formula & method & heat capacity [J/(mol K)] \\
\hline
CdO (crystalline, 290.4 K) & experiment & 43.1 \\
ThO2 (Fm-3m, fluorite, 298 K) & experiment & 61.76 \\
KO2 (corrected for impurities, 296.72 K) & experiment & 77.4 \\
Fe (Im-3m, α, 298.2 K) & experiment & 25.1 \\
TiO2 (P42/mnm, rutile) & experiment & 56.7 \\
Mn3C (298.15 K) & experiment & 93.43 \\
Mn (cubic (complex), 294 K) & experiment & 26.4 \\
Si3N4 (α, nominally alpha, samples probably alpha-beta mixtures, 298 K) & experiment & 99.5 \\
Mg3Si4O10(OH)2 (talc, mean over range, 293 to 371 K) & experiment & 332 \\
Na2HPO4(H2O)12 & experiment & 607 \\
ZnCl2 (298 K) & experiment & 77 \\
Na0.46Ca0.54Al1.54Si2.46O8 (labradorite, 295 K) & experiment & 226.8 \\